Measurements on ZrZn2 (most homogeneous sample, vapor grown) yield a Curie temperature of 22.2 K.

Measurements on NiMnO3 yield a Curie temperature of 437 K.

Measurements on LaFe10.97Co1.03Si (approximate value) yield a Curie temperature of 293 K.

Measurements on Dy (ferro- or ferrimagnetic to antiferromagnetic transition on heating) yield a Curie temperature of 85 K.

By experiment, one obtains for EuO (undoped) a Curie temperature of 69 K.

Measurements on Mn3O4 yield a Curie temperature of 41.8 K.

Measurements on Fe3Pt (Pm-3m, ordered Cu3Au type) yield a Curie temperature of 430 K.

By experiment, one obtains for Gd0.8Dy0.2Ni2 a Curie temperature of 75 K.

By experiment, one obtains for PtFe3N (cubic) a Curie temperature of 642 K.

Measurements on Tb (helical to basal-plane ferromagnet) yield a Curie temperature of 220 K.

By experiment, one obtains for CrTe (P63/mmc, NiAs type) a Curie temperature of 340 K.

By experiment, one obtains for Co70B20P10 (amorphous) a Curie temperature of 453.01 K.